Experimental results

## GdMnSi (sample with 0.3-0.6 at% Sn)
Measured results
Curie temperature: 321 K

## Cr1.96Te3
Measured results
Curie temperature: 167 K

## Pd0.95Ni0.05 (polycrystal, approximate; nominal composition, spatially inhomogeneous sample)
Measured results
Curie temperature: 70 K

## Ni2MnIn (Heusler)
Measured results
Curie temperature: 323 K

## La0.8Sr0.2MnO3
Measured results
Curie temperature: 303 K

## La0.65Pb0.35MnO3
Measured results
Curie temperature: 335 K

## Ho2CrSbO7
Measured results
Curie temperature: 10 K

## MnFeCrO4
Measured results
Curie temperature: 375 K

## NdN
Measured results
Curie temperature: 35 K

## Gd2Co14B
Measured results
Curie temperature: 1057 K

## GdOs2
Measured results
Curie temperature: 67 K

## Cr3Te4
Measured results
Curie temperature: 350 K